When Bi (polycrystal, 373.2 K) is measured, the resistivity is 156 μΩ cm.
When Fe (99.98% pure, 293 K) is measured, the resistivity is 10 μΩ cm.
When TlMo6O17 (along c, 300 K) is measured, the resistivity is 50000 μΩ cm.
When TiB2 (P6/mmm, C32 hexagonal) is measured, the resistivity is 9 μΩ cm.
When Os (ideal, residual resistivity subtracted, 80 K) is measured, the resistivity is 1.1 μΩ cm.
Researchers measured Au (bulk, 300 K) and found that its resistivity is 2.249 μΩ cm.
When LaSn3 (Pm-3m, AuCu3 type, 300 K) is measured, the resistivity is 19.5 μΩ cm.
Researchers measured Cu0.796Pd0.204 (70 wt% Cu, 273 K) and found that its resistivity is 16.87 μΩ cm.
When Fe (industrial pure iron, 99.8% Fe) is measured, the resistivity is 10 μΩ cm.
Researchers measured Sn (tetragonal, mean over crystal directions, 273 K) and found that its resistivity is 10.1 μΩ cm.
Researchers measured Sm (ideal, residual resistivity subtracted, 273 K) and found that its resistivity is 88 μΩ cm.
Researchers measured Ni (293 K) and found that its resistivity is 7.2 μΩ cm.
When La1.91Ba0.09CuO4 (in the basal plane, 250 K) is measured, the resistivity is 5400 μΩ cm.
When Cu0.656Zn0.344 (Fm-3m, α (fcc)) is measured, the resistivity is 6.4 μΩ cm.
When Eu (298 K) is measured, the resistivity is 88.9 μΩ cm.
When Pd is measured, the resistivity is 10.69 μΩ cm.